Experimental results

Researchers measured InP (F-43m, zincblende, direct, Gamma point, 0 K) and found that its band gap is 1.42 eV.
Researchers measured ZnO (P63mc, film, zincite, epitaxial, B valence band, extrapolated to 0 K, spectroscopic ellipsometry, 0 K) and found that its band gap is 3.44 eV.